Values from experiment

compound & method & melting point [°C] \\
\hline
S & experiment & 110 \\
Ag6Ge2S7 & experiment & 675 \\
NbC & experiment & 3490 \\
InCl2 & experiment & 235 \\
Ba & experiment & 727 \\
Pt0.798Ir0.202 & experiment & 1840 \\
Bi (hexagonal) & experiment & 271 \\
LiNH2 & experiment & 390 \\
IrF5 & experiment & 104.5 \\
ScF3 & experiment & 1550 \\
BiCl3 & experiment & 223.8 \\
HfB2 & experiment & 3260 \\
PdS2 (orthorhombic) & experiment & 972 \\
Cu2FeGeSe4 (tetragonal) & experiment & 739 \\
Fe (ingot iron, commercial purity) & experiment & 1539 \\
Pt0.949Ir0.051 (composition converted from wt%) & experiment & 1780 \\
Ni3Ta (congruent) & experiment & 1550 \\
Cr23C6 (Fm-3m, Cr23C6 type) & experiment & 1577 \\
Sn (DSC heating peak temperature, 99.9% purity solder) & experiment & 232.7 \\
Fe3O4 (Fd-3m, spinel, congruent) & experiment & 1594 \\
IrF6 (cubic) & experiment & 44 \\
SiI4 & experiment & 124 \\
SiF4 (triple point at 1320 Torr) & experiment & -90.3 \\
Fe3Si (BiF3 type (D03)) & experiment & 1300 \\